Values from experiment

- TiSi2 (Fddd, C54 orthorhombic, 100 g load): microindentation hardness (experimental) 620 kgf/mm²
- Mo2C (hcp, 100 g load): microindentation hardness (experimental) 1479 kgf/mm²
- LuC2 (load 400 g): microindentation hardness (experimental) 721 kgf/mm²
- TiC (Fm-3m, NaCl type): microindentation hardness (experimental) 3200 kgf/mm²
- TaSi2 (P6222, C40, 100 g load): microindentation hardness (experimental) 1200 kgf/mm²
- SiO2 (C2/c, coesite): microindentation hardness (experimental) 1200 kgf/mm²
- Al0.99914Si0.00086 (polycrystal, solid-solution grain in air-cooled alloy, composition from hardness calibration curve, 298 K): microindentation hardness (experimental) 21.4 kgf/mm²
- Ag2Se (approximate; Ag-saturated phase, in alloys of 33-33.7 at.% Se, annealed): microindentation hardness (experimental) 34 kgf/mm²
- WC (P-6m2, WC type): microindentation hardness (experimental) 1780 kgf/mm²
- Mo2C (50 g load): microindentation hardness (experimental) 1500 kgf/mm²
- Cu: microindentation hardness (experimental) 76 kgf/mm²
- Fe (film, deposited at 550 C, 298 K): microindentation hardness (experimental) 90 kgf/mm²
- Al (5 g load, annealed, automatic loading, mean of 10): microindentation hardness (experimental) 19.5 kgf/mm²
- B4C: microindentation hardness (experimental) 4200 kgf/mm²
- V2C (film, hexagonal, carbide layer grown on V at 1300-1400 C): microindentation hardness (experimental) 1524 kgf/mm²
- Cu3Au (ordered, 20 g load, 30 s dwell, 293 K): microindentation hardness (experimental) 107.7 kgf/mm²
- Mg2Pb: microindentation hardness (experimental) 140 kgf/mm²
- CuBr: microindentation hardness (experimental) 21 kgf/mm²
- Nb3B4 (load 30 g): microindentation hardness (experimental) 2290 kgf/mm²
- ZrB2 (approximate, 298 K): microindentation hardness (experimental) 1970 kgf/mm²
- UAl2 (25 g load, 5 s): microindentation hardness (experimental) 820 kgf/mm²
- Al0.9961Cu0.0039 (polycrystal, solid-solution grain in air-cooled alloy, composition from hardness calibration curve, 298 K): microindentation hardness (experimental) 35.5 kgf/mm²
- TiN (powder, cubic, combustion-synthesized powder): microindentation hardness (experimental) 1800 kgf/mm²
- BaAl4: microindentation hardness (experimental) 280 kgf/mm²
- MgZn (25 g load, platelets in rapidly solidified alloy): microindentation hardness (experimental) 290 kgf/mm²
- Sb2S3 (stibnite, natural mineral, mean value): microindentation hardness (experimental) 77 kgf/mm²
- Mg2Si (Fm-3m, polycrystal, fluorite, cast, hot-pressed to reduce porosity): microindentation hardness (experimental) 450 kgf/mm²
- ZrC0.90 (load 50 g): microindentation hardness (experimental) 2720 kgf/mm²
- CoSi (P213, cubic): microindentation hardness (experimental) 600 kgf/mm²
- Zn (polycrystal, phase grains in two-phase Nb-Zn alloy, 20-50 g load, 298 K): microindentation hardness (experimental) 64 kgf/mm²
- V74.8Ce0.2Si25 (Pm-3n, Cr3Si type, solid solution saturated at 800 C): microindentation hardness (experimental) 1430 kgf/mm²
- InAs (F-43m, sphalerite): microindentation hardness (experimental) 330 kgf/mm²